By experiment, one obtains for Pt (polycrystal, 99.99% pure, vacuum annealed 3 h at 1580 K, 673 K) a Vickers hardness of 0.51 GPa.
Measurements on NbC0.78 (Fm-3m, B1, approximate maximum, composition NbC0.77-0.79) yield a Vickers hardness of 33 GPa.
Measurements on Al2O3 (ceramic, 500 g load, approximate value) yield a Vickers hardness of 19 GPa.
Measurements on C (Fd-3m, diamond, microhardness) yield a Vickers hardness of 100 GPa.
Measurements on Al57Li32Cu11 (icosahedral quasicrystal, 298 K) yield a Vickers hardness of 5.2 GPa.
By experiment, one obtains for ZrC (ceramic, 98% dense, spark plasma sintered) a Vickers hardness of 17.5 GPa.
Measurements on Ni yield a Vickers hardness of 0.6 GPa.
Measurements on Si3N4 (P63, polycrystal, β) yield a Vickers hardness of 16 GPa.
By experiment, one obtains for EuB6 (flux-grown, load 980 mN) a Vickers hardness of 24.03 GPa.
Measurements on SiC (ceramic, plasma pressure compacted at 1700 C, 100% dense) yield a Vickers hardness of 21.5 GPa.
Measurements on KCl yield a Vickers hardness of 0.091 GPa.
By experiment, one obtains for C (Fd-3m, diamond, natural diamond, approximate value) a Vickers hardness of 100 GPa.
By experiment, one obtains for SiC (ceramic, densified with 1.65 wt% Al at 2200 C, mixed 4H/6H/15R polytypes, 298 K) a Vickers hardness of 21 GPa.
Measurements on TiB2 (hexagonal, load 0.2 kgf) yield a Vickers hardness of 34.8 GPa.
Measurements on SiO2 (amorphous, silica glass rapidly cooled from 1050 C, independent of load, 298 K) yield a Vickers hardness of 9.3 GPa.
By experiment, one obtains for H3BO3 (polycrystal, pellet, load 0.25 N) a Vickers hardness of 0.05 GPa.
By experiment, one obtains for Ti3SiC2 (polycrystal, 312 MAX phase, 1000 N load, 50-200 um grains) a Vickers hardness of 2.5 GPa.
Measurements on GaAs ((100) face, n-type, Te-doped, load 0.05 N) yield a Vickers hardness of 5.68 GPa.
By experiment, one obtains for Cu9Al4 (γ, load-independent, from 0.5-49 N load series) a Vickers hardness of 5.2 GPa.
Measurements on B4.55C (R-3m, polycrystal, rhombohedral, load 200 gf) yield a Vickers hardness of 33.8 GPa.
Measurements on Co (P63/mmc, hcp, Meyer hardness, 1.08 HV) yield a Vickers hardness of 1.836 GPa.
By experiment, one obtains for HfC (ceramic, micro-hardness) a Vickers hardness of 25 GPa.
By experiment, one obtains for LaSi3N5 (ceramic) a Vickers hardness of 18.3 GPa.
Measurements on ZnSe (F-43m, zincblende) yield a Vickers hardness of 1.1 GPa.